Reported measurements

composition, source, Young's modulus [GPa]
Co (298 K), experimental, 207
Cd (293 K), experimental, 60
Cr2AlC (ceramic), experimental, 285
"Al2O3 (ceramic, typical, >99% Al2O3 sintered ceramic)", experimental, 380
"Si3N4 (ceramic, sintered, mean over range, 300 to 1260 K)", experimental, 300
"C (amorphous, film, diamond-like carbon)", experimental, 759
"SiO2 (amorphous, film, oxide deposited from TEOS)", experimental, 59
TiAl (alloy with 0.5% Cr), experimental, 175
Al2O3 (hexagonal), experimental, 427
ZrBe13 (1144 K), experimental, 276
"Ti (polycrystal, commercial purity, grade 2, tensile, 350 K)", experimental, 100
SiC (1073 K), experimental, 365
"SiC (ceramic, α, slip cast sintered, secant modulus, not corrected for porosity, 298 K)", experimental, 401
Y, experimental, 66
"KPb2Cl5 (P21/c, E2, approximate)", experimental, 25
ZnSe, experimental, 66